Reported measurements

As measured, TiB2 (film, 300 nm pulsed-laser-deposited film on oxidized Si(111), substrate influence likely) is found to have a nanoindentation hardness of 16 GPa.
Ta (543.7 K) was studied experimentally, and its nanoindentation hardness equals 0.9 GPa.
WC (50 mN load) was studied experimentally, and its nanoindentation hardness equals 40 GPa.
As measured, TiN (film, 5.0 um ion-beam-assisted film on high-speed steel, 20 g load) is found to have a nanoindentation hardness of 34 GPa.